Measured properties

formula	defect level below the conduction band (experimental) [eV]
GaN (acceptor, electron trap in irradiated undoped n-type, for N interstitial)	1
GaAs (simple donor, ionization energy, for S)	0.006
TiO2 (P42/mnm, rutile, donor, for O vacancy)	0.3
Si (interstitial, for Cr)	0.22